Laboratory data

By experiment, one obtains for Ti (polycrystal, β, higher-energy term of two, for Ti, 1173 to 1813 K) a diffusion prefactor D0 of 1.09 cm²/s.

Measurements on Ag (impurity diffusion, for Cu) yield a diffusion prefactor D0 of 1.2 cm²/s.

By experiment, one obtains for LiF (for Li, 923 to 1073 K) a diffusion prefactor D0 of 9 cm²/s.